composition, source, work function [eV]
"W (in vacuum, literature value used as reference)", measured, 4.67
ThO2 (thermionic), measured, 2.6
Th, measured, 3.45
Al ((110) face), measured, 4.06
Os, measured, 5.9
"W (Im-3m, (100) face, bcc)", measured, 4.58
CdTe (p-type), measured, 5.7
Ag (fcc), measured, 4.52
Pd (fcc), measured, 5.12
Ir, measured, 5
Ge, measured, 4.73
Pd (mean of several measurements), measured, 4.98
Ta (polycrystal), measured, 4.15
"W ((001) face, bcc)", measured, 4.56
"CrSi2 (P6222, C40)", measured, 3.9
"Cu (film, polycrystalline porous film as deposited on glass at 196 K, unannealed, 196 K)", measured, 4.53